Reported measurements

compound	unit cell (experimental)
Cr0.95Mo0.05 (film, 30 nm film on glass)	a = 2.891 Å
Sr(NO3)2 (G2_1 type, cubic)	a = 7.83 Å